Li2HgGeSe4
Band-gap energy: 2.27 eV

Hg7InS6Cl5
Band-gap energy: 2.54 eV